formula	bond length (measured) [Å]
NaNH2BH3 (Pbca, powder, for B-N, 298 K)	1.6